| composition | refractive index, lab-measured |
|---|---|
| RbBe2F5 (mean index) | 1.332 |